Values from experiment

Fe3O4 (magnetite, average composition Fe2.993O4, for Fe) by measurement -> diffusion prefactor D0 5.2 cm²/s
Cr0.378Ni0.622 (polycrystal, 35 wt% Cr, for Cr, 1223 to 1633 K) by measurement -> diffusion prefactor D0 0.2 cm²/s
Ti0.98V0.02 (β, chemical interdiffusion, for V, 1173 to 1523 K) by measurement -> diffusion prefactor D0 0.006 cm²/s
Fe (α, for Sb, 1040 to 1173 K) by measurement -> diffusion prefactor D0 440 cm²/s
W (bcc, volume diffusion, for Th) by measurement -> diffusion prefactor D0 1 cm²/s
KCl (for H2, 453 to 693 K) by measurement -> diffusion prefactor D0 630 cm²/s
CdTe (condition labelled I, undefined, for Cd, 923 to 1173 K) by measurement -> diffusion prefactor D0 326 cm²/s
Cu (for O) by measurement -> diffusion prefactor D0 0.017 cm²/s
Ta (bcc, dilute solution, for O) by measurement -> diffusion prefactor D0 0.004 cm²/s
Pu0.966Ga0.034 (polycrystal, δ, 1.0 wt% Ga, for Pu, 613 to 781 K) by measurement -> diffusion prefactor D0 76.4 cm²/s
Si (for Fe, 573 to 1473 K) by measurement -> diffusion prefactor D0 0.0013 cm²/s
Si (neutral-defect contribution to intrinsic diffusivity, for Ga) by measurement -> diffusion prefactor D0 0.374 cm²/s
Ag (for Sb, 741 to 1215 K) by measurement -> diffusion prefactor D0 0.17 cm²/s
Nb0.18U0.82 (γ, chemical interdiffusion, for Nb, 1165 to 1398 K) by measurement -> diffusion prefactor D0 0.000119 cm²/s
Nb (polycrystal, for O, 296 to 1818 K) by measurement -> diffusion prefactor D0 0.0056 cm²/s
Cu2O (for Ag, 1073 to 1273 K) by measurement -> diffusion prefactor D0 0.0056 cm²/s
Ti0.5U0.5 (γ, chemical interdiffusion, for Ti-U, 1223 to 1348 K) by measurement -> diffusion prefactor D0 0.0095 cm²/s
InSb (for Ge, 600 to 770 K) by measurement -> diffusion prefactor D0 5e-06 cm²/s
Fe (for Nb, 1059 to 1162 K) by measurement -> diffusion prefactor D0 50.2 cm²/s
GaAs (for Sn, 1173 to 1373 K) by measurement -> diffusion prefactor D0 0.05 cm²/s
GaAs (F-43m, zincblende, for Cu) by measurement -> diffusion prefactor D0 0.03 cm²/s
Nb0.45Ta0.55 (chemical interdiffusion, for Nb, 2273 to 2653 K) by measurement -> diffusion prefactor D0 0.0126 cm²/s
U (polycrystal, γ, for Mn, 1060 to 1212 K) by measurement -> diffusion prefactor D0 0.000181 cm²/s
Ni (for C, 873 to 1673 K) by measurement -> diffusion prefactor D0 0.12 cm²/s
Si (read from graphs of D against T, for P) by measurement -> diffusion prefactor D0 50 cm²/s
Co0.7Mn0.3 (interdiffusion, for Co-Mn, 1133 to 1423 K) by measurement -> diffusion prefactor D0 0.721 cm²/s
Mg (polycrystal, for Fe, 673 to 873 K) by measurement -> diffusion prefactor D0 4e-06 cm²/s
Pd (deuterium; Einstein coefficient in beta-deuteride, extrapolated to zero deuterium content and zero pressure, for D, 208 to 338 K) by measurement -> diffusion prefactor D0 0.0105 cm²/s
ZnSe (Se-saturated, from two data points, for Se) by measurement -> diffusion prefactor D0 0.23 cm²/s
Sn (β, tetragonal, for Sn, in the basal plane) by measurement -> diffusion prefactor D0 1.4 cm²/s
Pr7O12 (for O, 1103 to 1203 K) by measurement -> diffusion prefactor D0 1.3e-05 cm²/s
Si (interstitial B migration, heavily boron-doped, not equilibrium dopant diffusion, for B) by measurement -> diffusion prefactor D0 0.04 cm²/s